Laboratory data

[measured] In2Se3 (film, n-type, flash evaporated at 433 K, annealed, optimum value, approximate, Hall): electron mobility = 50 cm²/(V s)
[measured] Fe3O4 (film, 5.2e+21 carriers per cm³, effective, 16 nm epitaxial film, slope at 30 T, Hall, 295 K): electron mobility = 0.074 cm²/(V s)
[measured] InP (1.1e+16 carriers per cm³, n-type, undoped, 300 K): electron mobility = 4290 cm²/(V s)
[measured] InP (film, 3.6e+15 carriers per cm³, n-type epitaxial layer, carriers = net donor density, Hall, 77 K): electron mobility = 56700 cm²/(V s)
[measured] GaN (film, unintentionally doped n-type, peak mobility, Hall, 130 K): electron mobility = 1450 cm²/(V s)
[measured] InP (6.8e+15 carriers per cm³, n-type, Ag-diffused at 700 °C, 2.0e16 cm-3 Ag, Hall): electron mobility = 2430 cm²/(V s)
[measured] In2O3 (film, 1.2e+21 carriers per cm³, Sn-doped (ITO)): electron mobility = 12 cm²/(V s)
[measured] CuAgSe (low-temperature region): electron mobility = 20000 cm²/(V s)
[measured] GaAs (high-purity, lightly doped, 300 K): electron mobility = 8000 cm²/(V s)
[measured] Se (amorphous, film, drift, 298 K): electron mobility = 0.007 cm²/(V s)
[measured] InP (1.3e+13 carriers per cm³, undoped, annealed, conductive, Hall): electron mobility = 4470 cm²/(V s)
[measured] In2O3 (film, 1.4e+20 carriers per cm³, Sn-doped 7 wt%, sol-gel dip-coated, fired in air at 500 C): electron mobility = 26 cm²/(V s)